formula & method & reflectance [%] \\
\hline
Zn (at 265 nm, in the basal plane) & experiment & 77 \\
Fe (at 10000 nm, largest of several measurements, 300 K) & experiment & 95.3 \\
ZnS (F-43m, sphalerite, visible light, polished section) & experiment & 15 \\
As (R-3m, at 580 nm, native arsenic, A7 rhombohedral, R1, lower of two polarised values) & experiment & 47 \\
InP (at 413.3 nm) & experiment & 43 \\
TlI (at 63000 nm, residual-ray band) & experiment & 12.1 \\
Cu2FeSnS4 (I-42m, at 400 nm, stannite, R1, lower of two polarised values, natural mineral) & experiment & 18.5 \\
Ag3AsS3 (at 700 nm, proustite, minimum) & experiment & 25 \\
Au (film, at 450 nm, fresh thick layer) & experiment & 38.7 \\
PbTe (at 1550 nm) & experiment & 53 \\
UO2 (Fm-3m, at 420 nm, uraninite) & experiment & 17 \\
PbS (at 40000 nm, galena, natural crystal) & experiment & 12 \\
PbAgSbS3 (at 546 nm, freieslebenite, in air, R2 (higher) polarisation direction) & experiment & 39.5 \\
AlAg2 (at 235 nm) & experiment & 25.9 \\
Rh (film, at 400 nm, fresh vacuum-deposited surface) & experiment & 77.6 \\
FeAsS (arsenopyrite, white-light average, not a single wavelength) & experiment & 52 \\
Pb5Sb4S11 (at 579 nm, boulangerite, monoclinic, polarised parallel to c (Rp), along c) & experiment & 36.5 \\
Ni (at 10600 nm) & experiment & 97 \\
CaWO4 (scheelite, rounded value) & experiment & 10 \\
Ni3Bi2S2 (at 650 nm, parkerite, in air, polished section, minimum (Rp) vibration direction) & experiment & 46.4 \\
RhNiAs (P4/nmm, at 650 nm, zaccariniite, Cu2Sb type, R1, synthetic) & experiment & 57.9 \\
Ag (film, at 250 nm, from a different source than the evaporated-film data) & experiment & 34 \\
PbS (at 45000 nm, free-carrier reflection minimum, wavelength approximate) & experiment & 11 \\
CoSbS (Pbca, at 580 nm, paracostibite, R2, natural mineral) & experiment & 49.2 \\
MoO2 (film, at 10000 nm, CVD from carbonyl, slightly rough surface) & experiment & 80 \\
Ni11As8 (at 546 nm, maucherite, R2, higher principal reflectance, in air) & experiment & 49.6 \\
As (Cmce, at 580 nm, arsenolamprite, R2, natural mineral) & experiment & 48 \\
Cu (at 1500 nm, purest commercial copper) & experiment & 93.8 \\
Bi2S3 (at 600 nm, bismuthinite, maximum) & experiment & 48 \\
CuFeS2 (I-42d, at 546 nm, chalcopyrite) & experiment & 42.5 \\
Rh0.57Pt0.43 (Fm-3m, at 650 nm, natural grain, polished section) & experiment & 75.7 \\
AgFe2S3 (Cmce, at 700 nm, sternbergite, R2, higher reflectance of anisotropic section) & experiment & 38.3 \\